composition, source, activation energy of diffusion [kJ/mol]
"Fe (γ, for H)", measured, 45
"Fe2O3 (hematite, for O, 1125 to 1350 K)", measured, 405
Ni (for Ni), measured, 293
"ZnO (for Zn, 1073 to 1603 K)", measured, 310
"Ni (Fm-3m, fcc, for H)", measured, 40
"Zr (α, for Cr, along c, 1023 to 1121 K)", measured, 163
"Ni0.568Co0.432 (for Co, 1436 to 1666 K)", measured, 262
"Fe (α, paramagnetic-state value, magnetic effect separated, for Fe)", measured, 251
"Zn (for Ni, along c, 563 to 663 K)", measured, 136
"U0.7Zr0.3 (γ, chemical interdiffusion, for U-Zr, 1223 to 1348 K)", measured, 110
"Bi2Te3 (for Cu, along c, 473 to 773 K)", measured, 77
"Fe0.98Ti0.02 (polycrystal, for Fe, 1173 to 1473 K)", measured, 242